Values from experiment

compound, source, formation enthalpy [kJ/mol]
"NaAlSi2O6 (C2/c, jadeite, assessed for consistency with phase equilibria, 298 K)", experimental, -3025.1
"TlSe (α, 298 K)", experimental, -56.7
"Mg2Cu (orthorhombic, 298 K)", experimental, -29.5
In2O3, experimental, -934.5
"TiCl3 (trigonal, 298 K)", experimental, -721.7
PbBr2 (298 K), experimental, -277.4
"CdCO3 (hexagonal, 298 K)", experimental, -751.9
"K2S3O6 (Pnma, K5_1 type, 298 K)", experimental, -1678.2
FeCl2(H2O)4 (298 K), experimental, -1549.3
"Cr2N (adopted from combustion calorimetry and nitrogen equilibrium pressures, 298.15 K)", experimental, -125.52
"CaI2 (P-3m1, CdI2 type)", experimental, -537
CuInTe2, experimental, -107.1
NaClO4 (298 K), experimental, -383
"USi2 (tetragonal, 298 K)", experimental, -129.7
LaNi5 (298 K), experimental, -159.1
"HgCl (calomel, 298 K)", experimental, -131.8